SiC | measured | microindentation hardness 3000 kgf/mm²
ZnSe ((0001) face, loads of 30 and 100 g) | measured | microindentation hardness 183 kgf/mm²
NbC (film, brittle carbide layer grown on Nb at 1500 C) | measured | microindentation hardness 2310 kgf/mm²
TiC (fcc) | measured | microindentation hardness 2990 kgf/mm²
VSi2 (hexagonal) | measured | microindentation hardness 1090 kgf/mm²
HoB12 (UB12 type, 100 g load) | measured | microindentation hardness 2700 kgf/mm²
ThB6 (cubic) | measured | microindentation hardness 2600 kgf/mm²
NbC | measured | microindentation hardness 2000 kgf/mm²